Experiments find that In2O3 (donor, for O vacancy) has a defect level below the conduction band of 0.01 eV.
Experiment gives Ge (for Au) a defect level below the conduction band of 0.2 eV.
Experiment gives Si (donor, P-doped Czochralski silicon after prolonged annealing, for oxygen-related shallow donor) a defect level below the conduction band of 0.09 eV.
Experiment gives Si (donor, interstitial Mn, for Mn) a defect level below the conduction band of 0.43 eV.
Experiment gives KBr (optical ionisation threshold, not thermal depth, for F' centre (two electrons at an anion vacancy)) a defect level below the conduction band of 0.9 eV.
Experiment gives Si (acceptor, irradiated, for A center) a defect level below the conduction band of 0.17 eV.
Experiment gives CdTe (donor, Te site, for Cl) a defect level below the conduction band of 0.014 eV.
Experiment gives Si (donor, interstitial, for Li) a defect level below the conduction band of 0.034 eV.
Experiments find that Si (electron trap, for FeVO complex (Fe + vacancy-oxygen)) has a defect level below the conduction band of 0.365 eV.
Experiment gives Si (interstitial B, acceptor (-/0), negative-U, two-electron emission, for B) a defect level below the conduction band of 0.45 eV.
Experiment gives C (Fd-3m, diamond, deep donor, for N) a defect level below the conduction band of 1.7 eV.
Experiments find that Si (acceptor, V2(-/0), alpha-irradiated n-type, after vacancy-phosphorus pairs annealed out, for divacancy) has a defect level below the conduction band of 0.425 eV.
Experiments find that GaN (P63mc, wurtzite, donor, on N site, for O) has a defect level below the conduction band of 0.03 eV.
Experiments find that Si (acceptor, defect configuration uncertain, for Pt) has a defect level below the conduction band of 0.25 eV.
Experiment gives Si (donor, interstitial Mn, substitutional Al, for Mn-Al pair) a defect level below the conduction band of 0.45 eV.
Experiments find that Si (single acceptor, 0/-, enthalpy, for divacancy, 182 to 266 K) has a defect level below the conduction band of 0.421 eV.
Experiment gives SiC (4H, acceptor, electron trap, one of two levels, for Ti) a defect level below the conduction band of 0.17 eV.
Experiment gives BN (film, h-BN, donor, approximate, measured above 700 K, for Si) a defect level below the conduction band of 1.2 eV.
Experiments find that Si (charge transition (=/-), approximate, ion-irradiated n-type collector, for divacancy) has a defect level below the conduction band of 0.22 eV.
Experiments find that Si (donor, bond-centred site, approximate, for H) has a defect level below the conduction band of 0.2 eV.
Experiment gives GaAs (donor, shallower of two oxygen levels, for O) a defect level below the conduction band of 0.14 eV.
Experiment gives Si (acceptor, 0/-, irradiated n-type, for vacancy-phosphorus pair) a defect level below the conduction band of 0.4 eV.
Experiment gives Si (deep level, for Zn) a defect level below the conduction band of 0.47 eV.
Experiments find that Si (interstitial, 0/+ transition, emission activation energy, for B) has a defect level below the conduction band of 0.13 eV.
Experiment gives GaN (trap from generic Mg-related defect, not the shallow acceptor, for Mg) a defect level below the conduction band of 0.597 eV.
Experiment gives GaP (isoelectronic trap, for N) a defect level below the conduction band of 0.008 eV.
Experiment gives PbS (donor, interstitial, for Ni) a defect level below the conduction band of 0.03 eV.
Experiments find that Si (acceptor, approximate, irradiation-induced, for vacancy-oxygen complex (A center)) has a defect level below the conduction band of 0.17 eV.
Experiment gives Si (acceptor, metastable configuration, for phosphorus substitutional-carbon interstitial complex (PsCi)) a defect level below the conduction band of 0.21 eV.
Experiment gives SiC (4H, acceptor, for Cr) a defect level below the conduction band of 0.15 eV.
Experiments find that Si (electron-irradiated, for divacancy or vacancy-phosphorus pair) has a defect level below the conduction band of 0.4 eV.
Experiments find that CdTe (deep donor, Cd site, for V) has a defect level below the conduction band of 0.93 eV.